Zn0.97Hg0.03 (P63/mmc, A3, solid solution limit) | measured | unit cell a = 2.668 Å, c = 4.987 Å
LiZnAs (antifluorite type) | measured | unit cell a = 5.92 Å
GeBi4Te7 (trigonal) | measured | unit cell a = 4.351 Å
Rb2NaMoF6 (Fm-3m, cubic elpasolite) | measured | unit cell a = 8.632 Å
Na3UF7 (I4/mmm) | measured | unit cell a = 5.46 Å, c = 10.92 Å
HfCr2 (P63/mmc, C36) | measured | unit cell a = 5.064 Å, c = 16.47 Å
Mg(NH3)6(ClO4)2 (K2PtCl6 type) | measured | unit cell a = 11.53 Å
VSe (P63/mmc, NiAs type, 298 K) | measured | unit cell a = 3.66 Å, c = 5.95 Å